Laboratory data

| formula | thermal conductivity [W/(m K)], measured |
|---|---|
| TiB2 (hexagonal) | 75 |
| Ni (electroformed) | 75 |
| CrN | 8.76 |
| CaB6 (ceramic, cubic, indicative value, 298 K) | 70 |